Measured properties

SiO2 (silica-NCL-1/SSZ-31 polymorph A, porosil framework, may contain organic template) by measurement -> monoclinic angle β 106 °
Zn0.84Mg0.16Fe(SO4)2(OH)(H2O)7 (zincobotryogen, 293 K) by measurement -> monoclinic angle β 100.08 °
VO(OH)2 (duttonite) by measurement -> monoclinic angle β 90.67 °
CaSrV2O6(OH)2(H2O)3 (delrioite) by measurement -> monoclinic angle β 102.5 °
CsEr(SO4)2(H2O)4 by measurement -> monoclinic angle β 93.64 °
NbAs2 (NbAs2 type, monoclinic) by measurement -> monoclinic angle β 119.46 °
MoO2 (monoclinic) by measurement -> monoclinic angle β 119.75 °
Te3Cl2 (P21/c setting) by measurement -> monoclinic angle β 117.51 °
(NSCl)3 by measurement -> monoclinic angle β 98.4 °
Sr(NO3)2(H2O)4 (monoclinic) by measurement -> monoclinic angle β 123.4 °
Mn5(SiO4)2(OH)2 (alleghanyite) by measurement -> monoclinic angle β 108.64 °
K2Ca(SO4)2(H2O) (syngenite, monoclinic) by measurement -> monoclinic angle β 104 °
MnNa3P3O10(H2O)12 (kanonerovite, P21/n setting) by measurement -> monoclinic angle β 89.8 °
KMnF4 (monoclinic, 298 K) by measurement -> monoclinic angle β 90.432 °
B2Se3 (monoclinic, 300 K) by measurement -> monoclinic angle β 90 °
CaSiO3 (parawollastonite, 298 K) by measurement -> monoclinic angle β 95.4 °